When B4C (R-3m) is measured, the cohesive energy is 3020 kJ/mol.
When Ni (enthalpy of atomization) is measured, the cohesive energy is 430 kJ/mol.
When V (standard enthalpy of atomization, not 0 K) is measured, the cohesive energy is 514 kJ/mol.
When C (standard enthalpy of atomization, not 0 K, 298 K) is measured, the cohesive energy is 716.67 kJ/mol.
Researchers measured K (enthalpy of atomization from standard state, 298 K) and found that its cohesive energy is 90 kJ/mol.
When Li (enthalpy of atomisation at 298 K, from standard state, 298 K) is measured, the cohesive energy is 161.5 kJ/mol.
When Cs (heat of atomization at 298 K, 298 K) is measured, the cohesive energy is 79 kJ/mol.
Researchers measured Al (standard enthalpy of atomisation) and found that its cohesive energy is 314 kJ/mol.
When FeCl3 (298 K) is measured, the cohesive energy is 1180.8 kJ/mol.
Researchers measured Mg (enthalpy of atomization at 25 C, 298 K) and found that its cohesive energy is 149 kJ/mol.
Researchers measured Sc (sublimation enthalpy to atoms) and found that its cohesive energy is 377.8 kJ/mol.
Researchers measured Ca (sublimation enthalpy to atoms at 298 K, 298 K) and found that its cohesive energy is 178.2 kJ/mol.